Experiment gives Si3N4 (ceramic, sintered reaction-bonded, Y2O3 and MgO additives, post-sintered 12 h at 1900 C) a thermal conductivity of 117 W/(m K). Experiments find that SiC (ceramic, sintered, dense) has a thermal conductivity of 140 W/(m K).